## Cd(OH)Cl (P63mc, Cd(OH)Cl type (C27))
Measured results
unit cell: c = 10.27 Å

## MnSO4(H2O)2
Measured results
unit cell: a = 5.63 Å, b = 14.94 Å, c = 6.34 Å